{"formula": "KAlSi3O8 (K-feldspar)", "source": "measured", "bulk modulus [GPa]": 48}
{"formula": "Dy (hcp)", "source": "measured", "bulk modulus [GPa]": 43.3}
{"formula": "Fe (α, 298 K)", "source": "measured", "bulk modulus [GPa]": 166.4}
{"formula": "CaF2 (from single-crystal elastic constants, 77.4 K)", "source": "measured", "bulk modulus [GPa]": 89.5}
{"formula": "BeO", "source": "measured", "bulk modulus [GPa]": 228}
{"formula": "YBa2Cu4O8 (powder, Birch equation fit with B'=8)", "source": "measured", "bulk modulus [GPa]": 112}
{"formula": "ThO2 (Fm-3m, fluorite, mean cation polyhedral modulus, equals crystal's by symmetry)", "source": "measured", "bulk modulus [GPa]": 193}
{"formula": "CsBr (cubic, from single-crystal elastic constants, 298 K)", "source": "measured", "bulk modulus [GPa]": 15.6}